Zn0.68Cd0.32Se0.62Te0.38 (film, epitaxial layer, 298 K) | measured | unit cell a = 5.959 Å
SrFe12O19 (P63/mmc, magnetoplumbite) | measured | unit cell a = 5.876 Å
U2O5 (γ, monoclinic) | measured | unit cell a = 5.41 Å, b = 5.481 Å, c = 5.41 Å
(Pb2FeS3)0.58NbS2 (orthorhombic misfit layer, both sublattices) | measured | unit cell c = 14.081 Å
Ta2C (β, hexagonal) | measured | unit cell c = 4.938 Å
SmMgF4 (powder) | measured | unit cell a = 3.965 Å, b = 14.44 Å, c = 5.661 Å
Rb2PdF6 (powder, cubic) | measured | unit cell a = 8.57 Å
PuCo2 (Fd-3m, Cu2Mg type) | measured | unit cell a = 7.075 Å
Na3Ca(CO3)Si3Al3O12(H2O) (cancrinite) | measured | unit cell a = 12.75 Å, c = 5.18 Å
Pr117Co57Sn112 (Fm-3m, powder) | measured | unit cell a = 30.82 Å
Ca2Mg5Si8O22(OH)2 (tremolite, natural sample, about 10% Fe on Mg sites) | measured | unit cell a = 9.822 Å, b = 18.063 Å, c = 5.29 Å
FeF2 (TiO2 type) | measured | unit cell a = 4.68 Å, c = 3.28 Å